Measured properties

When YbSO4 (P6222, hexagonal, CePO4 type, second crystal, possibly slightly hydrated) is measured, the unit cell is a = 7 Å, c = 6.43 Å. When CsVI3 (P63/mmc, powder, BaNiO3 type, 293 K) is measured, the unit cell is a = 8.12 Å, c = 6.77 Å. When K0.6TaSe2 (K content approximate) is measured, the unit cell is a = 3.46 Å. Researchers measured ZrTe3 (monoclinic, ZrSe3 type A, first setting, unique axis c along chains) and found that its unit cell is a = 5.89 Å, b = 10.1 Å, c = 3.93 Å. Researchers measured Ca3Al6Si12O36(H2O)18 (R-3m, levyne) and found that its unit cell is a = 13.3 Å. Researchers measured NaBaPO4(H2O)9 (P213, nabaphite) and found that its unit cell is a = 10.71 Å. Researchers measured Mn3V2Ge3O12 (Ia-3d, garnet) and found that its unit cell is a = 12.12 Å. When Tl2Ba2O5 (orthorhombic) is measured, the unit cell is a = 6.26 Å, b = 17.26 Å, c = 6.05 Å. When Tl2Ba2CuO6 (I4/mmm, tetragonal Tl-2201, annealed in N2, quenched from 873 K, Tc 85 K, slightly oxygen deficient) is measured, the unit cell is a = 3.86 Å, c = 23.23 Å. When LiI (P63/mmc, hexagonal) is measured, the unit cell is a = 4.48 Å. Researchers measured YbB6 (Pm-3m, CaB6 type) and found that its unit cell is a = 4.14 Å. When CuSO4(H2O)5 is measured, the unit cell is a = 6.12 Å, b = 10.69 Å, c = 5.96 Å. When GdNi4B (P6/mmm, 298 K) is measured, the unit cell is a = 5.01 Å. When MgSO4(H2O) (kieserite) is measured, the unit cell is a = 6.89 Å, b = 7.69 Å, c = 7.52 Å. When NbB2 (hexagonal) is measured, the unit cell is a = 3.09 Å. When CsC16 is measured, the unit cell is a = 4.95 Å, c = 18.55 Å. Researchers measured RbCl (Fm-3m, rock-salt) and found that its unit cell is a = 6.55 Å. When LaKMn0.95Fe0.05MoO6 (polycrystal, orthorhombic double perovskite, 298 K) is measured, the unit cell is a = 10.44 Å, b = 9.97 Å, c = 13.07 Å. When Na3P7 (crystalline, oP80, 293 K) is measured, the unit cell is a = 13.74 Å, b = 10.39 Å, c = 13.45 Å. When Tb0.90Y0.10Co3B2 (P6/mmm, 298 K) is measured, the unit cell is a = 5.06 Å, c = 3.01 Å. When KCuF3 (tetragonal distorted perovskite, smaller tetragonal cell, 78 K) is measured, the unit cell is a = 4.12 Å, c = 3.91 Å. When Cu2CdSiS4 (low-temperature, orthorhombic) is measured, the unit cell is a = 7.61 Å. Researchers measured LaSr2MnCrO7 (I4/mmm, Ruddlesden-Popper type) and found that its unit cell is a = 3.85 Å, c = 20.07 Å. Researchers measured Mg41Nd5 (I4/m, Mg41Ce5 type) and found that its unit cell is a = 14.74 Å.